Experimental results

According to lab measurements, AlN (298 K) has a static permittivity of 8.8.
In the laboratory, BaB2O4 (β, constant stress, along c) shows a static permittivity of 8.1.
In the laboratory, Y2BaZnO5 (ceramic, microwave frequency) shows a static permittivity of 15.4.
In the laboratory, ZnO (average over directions) shows a static permittivity of 9.8.
In the laboratory, Ca(Li0.2833Nb0.5667Ti0.15)O3 (ceramic, microwave frequency, oxygen-deficient O3-δ) shows a static permittivity of 39.
In the laboratory, NaCl (low temperature) shows a static permittivity of 5.45.
In the laboratory, Al2O3 (ceramic, at 8.5 GHz, 298 K) shows a static permittivity of 9.31.
According to lab measurements, Mg2Al4Si5O18 (ceramic, cordierite) has a static permittivity of 6.
In the laboratory, PbZr0.53Ti0.47O3 (film, sol-gel film on Pt) shows a static permittivity of 2000.
According to lab measurements, CaMg(CO3)2 (dolomite, long-wave electrical value, in the basal plane) has a static permittivity of 7.8.
In the laboratory, Ba2Ti9O20 (ceramic, at 2 GHz) shows a static permittivity of 39.
According to lab measurements, La4PrCrTi3O15 (ceramic, microwave frequency) has a static permittivity of 34.6.
According to lab measurements, Ga0.47In0.53As (300 K) has a static permittivity of 13.7.
According to lab measurements, PSBr3 (solid state) has a static permittivity of 3.7.
In the laboratory, GaAs (at 140 GHz, semi-insulating, 7.8e7 ohm cm) shows a static permittivity of 12.9.
According to lab measurements, S (along principal axis 3 (largest of three)) has a static permittivity of 4.6.
In the laboratory, CuCl shows a static permittivity of 9.8.
In the laboratory, Ba3MgTa2O9 (ceramic, perovskite, microwave frequency, sol-gel route) shows a static permittivity of 24.3.
In the laboratory, Ba5.25Nd8.5Ti18O54 (ceramic, at microwave frequencies) shows a static permittivity of 94.
In the laboratory, NdGaO3 (orthorhombic perovskite) shows a static permittivity of 22.
According to lab measurements, CdTe (chemically polished, 293 K) has a static permittivity of 10.5.
According to lab measurements, La2O3 (amorphous, film, at 1 MHz, annealed at 900 C) has a static permittivity of 15.5.
According to lab measurements, TbTi0.5W0.5O4 (I41/a, ceramic, scheelite, at microwave frequency) has a static permittivity of 19.
In the laboratory, K0.5Na0.5NbO3 (film, eps33, at 10 or 100 kHz) shows a static permittivity of 185.
According to lab measurements, Sr3ZnNb2O9 (ceramic, at 9.2 GHz) has a static permittivity of 40.
In the laboratory, GaN shows a static permittivity of 9.87.
In the laboratory, NiFe2O4 (at 3 GHz, 300 K) shows a static permittivity of 12.7.
In the laboratory, LaGaO3 (at 1 MHz, 300 K) shows a static permittivity of 25.
In the laboratory, BaTiO3 (ceramic, undoped, approximate, 298 K) shows a static permittivity of 1400.
In the laboratory, Pb0.5Ca0.5(Al0.5Nb0.5)O3 (ceramic, at 5.1 GHz) shows a static permittivity of 30.
According to lab measurements, Mg4Ta2O9 (ceramic, microwave ceramic, sintered at 1450 C) has a static permittivity of 11.5.
According to lab measurements, BaCl2 (298 K) has a static permittivity of 9.81.